Experimental results

## Cu (fcc, 293 K)
Measured results
heat capacity: 24.1 J/(mol K)

## Mg (hcp, room temperature or 0-100 C mean)
Measured results
heat capacity: 25.4 J/(mol K)

## CsCl (298 K)
Measured results
heat capacity: 52 J/(mol K)

## ZrS2 (298 K)
Measured results
heat capacity: 68.8 J/(mol K)

## SiO2 (amorphous, 293 K)
Measured results
heat capacity: 48 J/(mol K)

## Co (mean over range, 288 to 373 K)
Measured results
heat capacity: 26 J/(mol K)

## LiF (300 K)
Measured results
heat capacity: 40.2 J/(mol K)

## Gd (298 K)
Measured results
heat capacity: 37 J/(mol K)

## GaN
Measured results
heat capacity: 35.2 J/(mol K)

## Zn (mean over 0 to 100 C, 273 to 373 K)
Measured results
heat capacity: 25.5 J/(mol K)

## HBO2 (monoclinic, 298.15 K)
Measured results
heat capacity: 54.4 J/(mol K)

## BaO (298 K)
Measured results
heat capacity: 47.8 J/(mol K)

## FeO (298 K)
Measured results
heat capacity: 48.1 J/(mol K)

## SrS
Measured results
heat capacity: 49 J/(mol K)

## Au (mean over 32-212 F, 273 to 373 K)
Measured results
heat capacity: 25.5 J/(mol K)

## FeCO3 (siderite, 298 K)
Measured results
heat capacity: 82.3 J/(mol K)